When Ge (acceptor ionisation energy, for In) is measured, the defect level above the valence band is 0.011 eV.
Researchers measured SiC (P63mc, 6H, deep acceptor, tentative assignment, for boron-silicon antisite complex) and found that its defect level above the valence band is 0.65 eV.
Researchers measured SiC (6H, deep boron (D centre), possibly complex with carbon vacancy, for B) and found that its defect level above the valence band is 0.58 eV.
When SiC (R3m, 15R, acceptor, one of inequivalent lattice sites, for Al) is measured, the defect level above the valence band is 0.223 eV.
When GaN (P63mc, wurtzite, acceptor, Ga site, for Zn) is measured, the defect level above the valence band is 0.34 eV.
Researchers measured GaAs (thermal activation energy, copper-related centre, for Cu) and found that its defect level above the valence band is 0.156 eV.
Researchers measured GaP (single acceptor (0/-), for Co) and found that its defect level above the valence band is 0.41 eV.
When AlN (film, acceptor, for Mg, 10 K) is measured, the defect level above the valence band is 0.51 eV.
Researchers measured GaN (acceptor, shallowest of four Zn-related levels, for Zn) and found that its defect level above the valence band is 0.34 eV.
When Si (Fd-3m, diamond, shallow acceptor, for B) is measured, the defect level above the valence band is 0.045 eV.
Researchers measured ZnS (donor (0/+), substitutional on cation site, for Ni) and found that its defect level above the valence band is 0.75 eV.
When SiC (6H, acceptor, heavily doped (4e18 cm-3 Al), fit with microcanonical distribution including excited states, for Al) is measured, the defect level above the valence band is 0.18 eV.
When Si (acceptor, for In) is measured, the defect level above the valence band is 0.165 eV.
Researchers measured CdTe (acceptor, -2/- transition, for Cd vacancy) and found that its defect level above the valence band is 0.24 eV.
When Si (acceptor, for Ti) is measured, the defect level above the valence band is 0.26 eV.
Researchers measured GaN (acceptor, -/0 transition, Ga site, for Mg) and found that its defect level above the valence band is 0.223 eV.